Measured properties

| composition | breakdown field [MV/cm], experimental |
|---|---|
| SiC (F-43m, 3e+16 carriers per cm³, 3C, n-type, donor density 3e16 cm-3, 298 K) | 1.4 |
| InP | 0.75 |
| GaN (wurtzite) | 3.3 |
| C (diamond, 300 K) | 7.3 |
| (Ga2O3)0.8(Gd2O3)0.2 (amorphous, film, about 200 Å thick, on GaAs) | 2.5 |
| Ta2O5 (film, anodic oxide) | 6 |
| BaTa2O6 (film, sputtered, self-healing breakdown) | 3.5 |
| SiO2 (amorphous, film, CVD from SiH4 + O2 at 450 C) | 8 |